[lab-measured] PbZr0.52Ti0.48O3 (film, randomly oriented film on substrate): piezoelectric coefficient d31 = -102 pC/N
[lab-measured] BaTiO3 (tetragonal, [111]-poled multidomain, 7 um domains, along [111], 298 K): piezoelectric coefficient d31 = -176.2 pC/N
[lab-measured] Pb0.6Sr0.4Nb2O6 (ceramic): piezoelectric coefficient d31 = -53.4 pC/N
[lab-measured] Pb(Mg0.3333Nb0.6667)0.67Ti0.33O3 ([001]-poled, multidomain, effective 4mm symmetry, 298 K): piezoelectric coefficient d31 = -1330 pC/N